Bandgap
- VS₄: 1.0 eV
- PbVO₂(SeO₃)F: 2.69 eV